Experimental results

compound & method & heat of adsorption [meV] \\
\hline
C (graphite, physisorption, for H2) & experiment & 41.6 \\